Reported measurements

- Ca4Al8Si16O48(H2O)14 (at 589 nm, leonhardite, natural mineral, minor Na and K, greatest principal value): refractive index (measured) 1.518
- SiO2 (film, at 500 nm): refractive index (measured) 1.46
- Al2Si2O5(OH)4 (at 589 nm, kaolinite, mean refractive index): refractive index (measured) 1.56
- ZnO (powder, average index): refractive index (measured) 2
- Cs2LiYCl6 (Ce-doped): refractive index (measured) 1.81
- TiO2 (at 589 nm, rutile, mean of highest and lowest indices): refractive index (measured) 2.75
- Ag (film, at 400 nm, evaporated): refractive index (measured) 0.075
- I (at 1800 nm): refractive index (measured) 3.34